MgO (Fm-3m, polycrystal, periclase, 298 K) by measurement -> shear modulus 128.8 GPa
Pd (fcc) by measurement -> shear modulus 44 GPa
MgO (isotropic average from single-crystal moduli, 600 K) by measurement -> shear modulus 124.4 GPa
Mg2SiO4 (isotropic average, 700 K) by measurement -> shear modulus 76 GPa
Pb (polycrystal, rolled chemical lead) by measurement -> shear modulus 4.8 GPa
Ta (bcc) by measurement -> shear modulus 70 GPa
Ca (0 K) by measurement -> shear modulus 7.85 GPa
W (polycrystal, 293 K) by measurement -> shear modulus 148 GPa
Fe (listed jointly for iron and steel, 298 K) by measurement -> shear modulus 80 GPa
CdTe by measurement -> shear modulus 14.2 GPa
Zr0.83Ce0.17O2 (P42/nmc, ceramic, tetragonal, 99.9% dense, nominal composition) by measurement -> shear modulus 73.16 GPa
Mg2SiO4 (300 K) by measurement -> shear modulus 81.6 GPa
KAl3Si3O10(OH)2 (muscovite) by measurement -> shear modulus 31.4 GPa
Pr (dhcp) by measurement -> shear modulus 14.7 GPa
Al2O3 (R-3c, corundum, along [10-11], 298 K) by measurement -> shear modulus 187.7 GPa
SiO2 (amorphous, quartz fibre) by measurement -> shear modulus 30 GPa